Laboratory data

| formula | resistivity [μΩ cm], experimental |
|---|---|
| ZrC (cubic, 293 K) | 60 |
| Hg (polycrystal, rhombohedral, 200 K) | 18.08 |
| Po | 45.7 |
| TaN (approximate, 298 K) | 198 |
| Cu (298 K) | 2 |
| Fe (293 K) | 9.61 |
| Al (film, approximate value) | 3 |
| TiB2 | 7 |
| Po (cubic, 295 K) | 45.5 |
| Cu0.983Au0.017 (alloy, composition converted from wt%, 400 K) | 3.26 |
| Sc (P63/mmc, α, hcp, along c, 298 K) | 28.7 |
| Ag | 1.557 |